compound, source, unit cell
"NiI2 (R-3m, CdCl2 type)", measured, "a = 3.895 Å, c = 19.63 Å"
Ce2P6O18(H2O)10 (orthorhombic), measured, "a = 13.522 Å, b = 13.105 Å, c = 6.938 Å"
"PbO2 (P42/mnm, plattnerite)", measured, "a = 4.931 Å, c = 3.367 Å"
Pr2NiGe6 (Ce2CuGe6 type), measured, "a = 4.034 Å, b = 4.112 Å, c = 21.722 Å"
CsNO3 (hexagonal), measured, c = 7.68 Å
"Ti4O5 (tetragonal, phase stable below 720 C)", measured, "a = 6.632 Å, c = 4.156 Å"
Cu2MnSiTe4 (cubic), measured, a = 6.05 Å
SnTi2S5 (orthorhombic), measured, "a = 22.797 Å, b = 5.81 Å, c = 35.13 Å"